Laboratory data

[lab-measured] Ge0.85Mn0.15Te (polycrystal, 4.8e+21 carriers per cm³, rhombohedral, lattice part, 298 K): thermal conductivity = 1.64 W/(m K)
[lab-measured] Co0.93Ni0.07SbS (lattice part, 900 K): thermal conductivity = 2.8 W/(m K)
[lab-measured] Al2O3: thermal conductivity = 30.7 W/(m K)
[lab-measured] Sn (along c, 400 K): thermal conductivity = 48 W/(m K)
[lab-measured] AgGaS2 (I-42d, chalcopyrite): thermal conductivity = 1.4 W/(m K)
[lab-measured] SiC (ceramic, typical value): thermal conductivity = 90 W/(m K)
[lab-measured] Bi0.975Cu0.975SeO (total, Bi-Cu dual vacancies, 750 K): thermal conductivity = 0.37 W/(m K)
[lab-measured] Bi2Te3 (R-3m, rhombohedral): thermal conductivity = 1.37 W/(m K)
[lab-measured] Ag (99.9% pure, 293 K): thermal conductivity = 406 W/(m K)
[lab-measured] Al2O3 (ruby, Cr-doped laser crystal, 0.05 wt%): thermal conductivity = 35 W/(m K)
[lab-measured] Cu: thermal conductivity = 389.4 W/(m K)
[lab-measured] W (298 K): thermal conductivity = 178.7 W/(m K)
[lab-measured] KH2PO4 (along c, 312 K): thermal conductivity = 1.21 W/(m K)
[lab-measured] NaCl (150 K): thermal conductivity = 15.5 W/(m K)
[lab-measured] Pb3Bi2S6 (lattice part, n-type, 800 K): thermal conductivity = 0.6 W/(m K)
[lab-measured] Ru0.42Al0.2Cr0.38 (Pm-3m, polycrystal, B2, 298 K): thermal conductivity = 27 W/(m K)
[lab-measured] Si (bulk, 298 K): thermal conductivity = 145 W/(m K)
[lab-measured] AlN (ceramic, insulating substrate material): thermal conductivity = 140 W/(m K)
[lab-measured] Mo (300 K): thermal conductivity = 145.4 W/(m K)
[lab-measured] ZnS (polycrystal, multispectral grade, vapor deposited, 298 K): thermal conductivity = 32 W/(m K)
[lab-measured] Mg (solid at the melting point, 923 K): thermal conductivity = 145 W/(m K)
[lab-measured] Cd (293 K): thermal conductivity = 92.1 W/(m K)
[lab-measured] Cu4Sn7S16 (300 K): thermal conductivity = 1 W/(m K)
[lab-measured] Nb (smoothed by polynomial fit, 2000 K): thermal conductivity = 79.347 W/(m K)